Values from experiment

## LiAlSiO4 (β eucryptite, along a)
Experimental results
linear thermal expansion coefficient: 8.2 10⁻⁶/K

## MgAl2O4 (Fd-3m, spinel, nominal average)
Experimental results
linear thermal expansion coefficient: 9 10⁻⁶/K

## Al2O3 (ceramic, hot pressed, essentially pure, typical tool material, 294 to 473 K)
Experimental results
linear thermal expansion coefficient: 7.2 10⁻⁶/K

## Sb (trigonal, along c, 298 K)
Experimental results
linear thermal expansion coefficient: 16 10⁻⁶/K

## Mg2Al4Si5O18 (ceramic, cordierite, 97% dense, 923 K)
Experimental results
linear thermal expansion coefficient: 2.5 10⁻⁶/K

## Sb (R-3m, A7, in the basal plane, 293 to 373 K)
Experimental results
linear thermal expansion coefficient: 8 10⁻⁶/K

## RbBr (Fm-3m, rock-salt, 6.592 K)
Experimental results
linear thermal expansion coefficient: -0.0115 10⁻⁶/K

## Zr (commercial purity, typical value, 298 K)
Experimental results
linear thermal expansion coefficient: 5.85 10⁻⁶/K

## Ti2AlN (along c)
Experimental results
linear thermal expansion coefficient: 7 10⁻⁶/K

## BeO (ceramic, 99.5% beryllia)
Experimental results
linear thermal expansion coefficient: 9 10⁻⁶/K

## BaSmCo1.6Ni0.4O6 (double perovskite, oxygen-deficient (O6-delta), wide-range average, may include chemical expansion, 303 to 1273 K)
Experimental results
linear thermal expansion coefficient: 16.6 10⁻⁶/K

## Zn (along c, 500 K)
Experimental results
linear thermal expansion coefficient: 58.9 10⁻⁶/K

## Y3Al5O12
Experimental results
linear thermal expansion coefficient: 6.14 10⁻⁶/K

## C (hexagonal, in the basal plane, 293 to 1073 K)
Experimental results
linear thermal expansion coefficient: 0 10⁻⁶/K

## Al (Fm-3m, cubic)
Experimental results
linear thermal expansion coefficient: 23.2 10⁻⁶/K

## SiC (polycrystal, CVD)
Experimental results
linear thermal expansion coefficient: 2.2 10⁻⁶/K

## Si (film, polycrystalline silicon, approximate)
Experimental results
linear thermal expansion coefficient: 2.8 10⁻⁶/K

## Be (1500 K)
Experimental results
linear thermal expansion coefficient: 23.7 10⁻⁶/K

## Ni71Al21Fe8 (1273 to 1473 K)
Experimental results
linear thermal expansion coefficient: 21 10⁻⁶/K

## KGd(WO4)2 (Yb-doped, along optical indicatrix axis, along Ng)
Experimental results
linear thermal expansion coefficient: 17 10⁻⁶/K

## Na3.6Zr2Si2.6P0.4O12 (NaSICON, along a, 298 to 1273 K)
Experimental results
linear thermal expansion coefficient: 4.44 10⁻⁶/K

## BeO (mean from room temperature to an upper limit within 1205-1508 C)
Experimental results
linear thermal expansion coefficient: 9 10⁻⁶/K

## TiO2 (in the basal plane, 300 K)
Experimental results
linear thermal expansion coefficient: 7.44 10⁻⁶/K

## ScN
Experimental results
linear thermal expansion coefficient: 8.1 10⁻⁶/K